Laboratory data

Task: give the experimental result for Er2Si2O7 (P21/c, type D, mean to terminal oxygens, for Si-O).
Answer: bond length 1.62 Å

Q: What bond length has been measured for LiPd2Tl (I4/mmm, ternary variant of Al3Ti type, for Pd-Li)?
A: 2.763 Å.

Q: What bond length has been measured for NbBe3 (hR12, for Nb-Nb)?
A: 2.86 Å.

Task: give the experimental result for In2NiS4 (Fd-3m, spinel, for Ni-S).
Answer: bond length 2.44 Å

Task: give the experimental result for Cr3S4 (brezinaite, mean over octahedron, Cr site 2, for Cr-S).
Answer: bond length 2.4 Å

Task: give the experimental result for Ni21Sn2P6 (Fm-3m, C6Cr23 type, Ni1-P, shortest Ni-P distance, for Ni-P).
Answer: bond length 2.1692 Å

Q: What bond length has been measured for Mn3SnC (cubic, shorter bonds, 0.67 of distribution, for Mn-C, 298 K)?
A: 1.958 Å.

Task: give the experimental result for Er3Fe5O12 (Ia-3d, garnet, octahedral Fe site, for Fe-O, 673 K).
Answer: bond length 2.019 Å

Q: What bond length has been measured for Bi4Se3 (shortest of several Bi-Se distances, for Bi-Se)?
A: 2.9 Å.

Task: give the experimental result for Pd15P2 (R-3, rhombohedral, for Pd-P).
Answer: bond length 2.24 Å

Task: give the experimental result for Ne (solid, for Ne-Ne).
Answer: bond length 3.13 Å

Task: give the experimental result for Sb (gray metallic, rhombohedral, for Sb-Sb).
Answer: bond length 2.91 Å

Q: What bond length has been measured for Se (amorphous, vitreous, varies with quench temperature, for Se-Se)?
A: 2.34 Å.

Q: What bond length has been measured for HfAl2 (P63/mmc, C14, for Hf-Al)?
A: 3.079 Å.

Q: What bond length has been measured for Be(PO3)2 (C2221, III, mean over BeO4 tetrahedron, for Be-O, 392 K)?
A: 1.59 Å.

Task: give the experimental result for PtP2 (Pa-3, pyrite type, for Pt-P, 298 K).
Answer: bond length 2.386 Å

Q: What bond length has been measured for K2Re2Cl8(H2O)2 (for Re-Re)?
A: 2.242 Å.

Task: give the experimental result for K2MnO4 (Pnma, average over the MnO4 tetrahedron, for Mn-O).
Answer: bond length 1.659 Å

Task: give the experimental result for LiBr (Fm-3m, NaCl type (B1), for Li-Br).
Answer: bond length 2.747 Å

Q: What bond length has been measured for Ca3Si6O15(H2O)7 (nekoite, average over silicate tetrahedra, refined structure, for Si-O)?
A: 1.617 Å.

Q: What bond length has been measured for NbSe3 (P21/m, NbSe3 type, monoclinic, Nb I-Se(6), cap, for Nb-Se)?
A: 2.729 Å.

Task: give the experimental result for La0.5Ca0.5Mn0.9Cu0.1O3 (shortest of three Mn(Cu)-O distances, for Mn-O, 300 K).
Answer: bond length 1.9365 Å

Q: What bond length has been measured for I (Cmce, A11, for I-I)?
A: 2.69 Å.

Q: What bond length has been measured for (NH4)2SO4 (Pna21, ferroelectric, N(2)-H(5), low temperature, for N-H)?
A: 1.01 Å.

Task: give the experimental result for HIO3 (α, shorter of two I=O bonds, for I-O).
Answer: bond length 1.8 Å

Task: give the experimental result for In (for In-In, 293 K).
Answer: bond length 3.2511 Å

Q: What bond length has been measured for Tl2TiF6 (for Ti-F)?
A: 1.91 Å.

Q: What bond length has been measured for YBa2Cu3O7 (orthorhombic, Cu(2)-O(1) bond, for Cu-O)?
A: 2.3469 Å.

Task: give the experimental result for K2BaCo(NO2)6 (Fmmm, β, long bond of Jahn-Teller elongated octahedron, for Co-N, 140 K).
Answer: bond length 2.1 Å

Task: give the experimental result for Ti (P63/mmc, hcp, for Ti-Ti, 298 K).
Answer: bond length 2.95 Å

Task: give the experimental result for SiO2 (amorphous, Fourier transform first peak position, approximate, for Si-O).
Answer: bond length 1.57 Å

Q: What bond length has been measured for PbF2 (CaF2 type, for Pb-F)?
A: 2.57 Å.